Measured properties

compound, source, unit cell
"Rh2As (Fm-3m, α, anti-CaF2 type (C1))", measured, a = 5.675 Å
"Pu2Co (P321, Fe2P type, Pu-rich limit)", measured, "a = 7.902 Å, c = 3.549 Å"
"NaAlSi3O8 (high-albite, heat-treated natural specimen)", measured, "a = 8.149 Å, b = 12.88 Å, c = 7.106 Å"
"HfAl3 (I4/mmm, TiAl3 type (DO22), high-temperature form)", measured, a = 3.89 Å
"MgF2 (P42/mnm, rutile)", measured, "a = 4.62 Å, c = 3.05 Å"
ZnPr (cubic), measured, a = 3.677 Å
"Cr0.994Mo0.006 (polycrystal, 1.1 wt% Mo, 293 K)", measured, a = 2.888 Å
SnS (orthorhombic), measured, "a = 4.33 Å, b = 11.18 Å, c = 3.98 Å"
MoS2 (2H), measured, c = 12.29 Å
"K2ThO3 (monoclinic, monoclinic cell, pseudo-hexagonal)", measured, "a = 6.41 Å, b = 11.09 Å, c = 12.72 Å"
"Gd (α, 298 K)", measured, "a = 3.636 Å, c = 5.782 Å"
"Ti2.63Ru3.4Ir1.6B2.37 (P4/mbm, 298 K)", measured, "a = 9.18 Å, c = 2.944 Å"